Experimental results

NbC (approximate) by measurement -> Knoop hardness 2100 kgf/mm²
KBr by measurement -> Knoop hardness 7 kgf/mm²
MnS (Fm-3m, (111) face, rocksalt, along [11-2]) by measurement -> Knoop hardness 160 kgf/mm²
KCl (200 g load, along [100]) by measurement -> Knoop hardness 9.3 kgf/mm²
ZnS (polycrystal, CVD from elemental sulfur, preliminary data) by measurement -> Knoop hardness 215 kgf/mm²
Si by measurement -> Knoop hardness 850 kgf/mm²
As2Se3 (amorphous) by measurement -> Knoop hardness 114 kgf/mm²